compound	density (measured) [g/cm³]
SnO2 (cassiterite)	6.9
Mg (573 K)	1.7
AlN (ceramic, hot-pressed, fully dense, 298 K)	3.26
SrB6 (Pm-3m)	3.42
TeO2 (paratellurite, 298 K)	6.018
Na3Sb (X-ray density)	2.69
Ti2InN (hexagonal, X-ray density)	6.54
AlPO4(H2O)2 (metavariscite)	2.54
K2CrO4	2.74
Bi5Cu3S9 (C2/m, X-ray density)	6.58
Cu(OCN)2	2.418
KSb (monoclinic)	3.52
Pu3Zn22 (I41/amd, X-ray density)	8.71
NaNO3 (R-3c, II, 298 K)	2.26
C (hexagonal, 293 K)	2.22
Pu2Ge3 (distorted AlB2 type)	10.06
Pr2(SO4)3(H2O)8 (C2/c)	2.83
CaCO3 (Pnma, aragonite, given as specific gravity)	2.9
Bi (trigonal, 295 K)	9.79
CeC2	5.6
Se (gray, 298 K)	4.8
CdAs2 (I4122, directly measured)	5.8
Pb2Cu(CrO4)(AsO4)(OH) (fornacite, given as specific gravity)	6.27
Sb (R-3m, arsenic structure, 299 K)	6.685
Ni (approximate, specific gravity relative to water at 39 F)	8.9
Ca(UO2)3(CO3)(OH)6(H2O)3 (urancalcarite, measured specific gravity)	4.03
Si3N4 (ceramic, hot-isostatic pressed, commercial grade)	3.16
EuLa2Se4 (I-43d, Th3P4 type)	6.6
Cs (given as specific gravity, 293 K)	1.88
W (approximate, 298 K)	19
Ca2V2O7(H2O)2 (P-1)	2.81
CuF2(H2O)2 (C2/m, calculated from lattice constants, 298 K)	2.958